formula & method & refractive index \\
\hline
CsBr (long-wavelength limit, n infinity; eightfold-coordinated structure) & experiment & 1.669 \\
Sn2P2S6 (at 632.8 nm, greatest principal value, 298 K) & experiment & 3.0982 \\
Ca4Na2Al4(PO4)4O2F6(H2O)5 (P21/m, at 589 nm, morinite, greatest principal value) & experiment & 1.565 \\
Be3Al2Si6O18 (P6/mcc, at 589 nm, beryl (emerald), Cr-doped, hydrothermal synthetic (Guilin), contains channel water and Cl, along c) & experiment & 1.571 \\
SiO2 (amorphous, film, deposited by SiF4 transport at 500 C) & experiment & 1.45 \\
Al2Si2O5(OH)4 (at 589 nm, dickite, greatest principal value) & experiment & 1.567 \\
AlAsO4(H2O)2 (at 589 nm, mansfieldite, greatest principal value) & experiment & 1.642 \\
Ca11(SiO4)4O2S (at 589 nm, jasmundite) & experiment & 1.75 \\